Values from experiment

SiO2 (moganite (lutecite), triclinic superstructure, triclinic superstructure cell, gamma 119.11 deg) | experimental | unit cell a = 10.024 Å, b = 9.752 Å, c = 10.715 Å
PtHg2 (PtHg2 type, tetragonal) | experimental | unit cell a = 4.675 Å, c = 2.918 Å
Mn5Zn21 (D8_1-3) | experimental | unit cell a = 9.14 Å
Ni0.970P0.014Sn0.017 (Fm-3m, fcc, Cu type, composition from microprobe) | experimental | unit cell a = 3.538 Å